Reported measurements

In the laboratory, PtTe2 (P-3m1, CdI2 type, slightly Pt-deficient, trace S) shows a density of 9.8 g/cm³.

In the laboratory, PbMg0.5W0.5O3 (perovskite, from unit-cell volume) shows a density of 9.319 g/cm³.

According to lab measurements, CaF2 (Fm-3m, fluorite, specific gravity, natural gem) has a density of 3.18 g/cm³.

In the laboratory, Mg2WO5 (monoclinic) shows a density of 5.6 g/cm³.

According to lab measurements, MnGeO3 (Pbca, orthopyroxene, calculated from lattice constants) has a density of 4.777 g/cm³.

In the laboratory, SiC (ceramic, hot-pressed with additive, <1% porosity, 298 K) shows a density of 3.2 g/cm³.

According to lab measurements, SnO (black tetragonal) has a density of 6.32 g/cm³.

In the laboratory, Cu2V2O7 (C2/c, β (ziesite), measured specific gravity, synthetic) shows a density of 3.86 g/cm³.

According to lab measurements, Na3.45Sr2.55InSb4 (calculated from X-ray cell, 200 K) has a density of 4.12 g/cm³.

According to lab measurements, Ba5In2Sb6 (orthorhombic, calculated from lattice parameters) has a density of 5.59 g/cm³.

According to lab measurements, TaC (theoretical (fully dense)) has a density of 14.5 g/cm³.

According to lab measurements, Nb3B4 (Immm, D7b, orthorhombic, calculated from the unit cell) has a density of 7.333 g/cm³.

According to lab measurements, BN (P63mc, w-BN (wurtzite)) has a density of 3.454 g/cm³.

According to lab measurements, AlN (ceramic) has a density of 3.2 g/cm³.

In the laboratory, Al2(SiO4)O (γ) shows a density of 3.18 g/cm³.

In the laboratory, BaNi2Fe16O27 (W-type, X-ray density) shows a density of 5.32 g/cm³.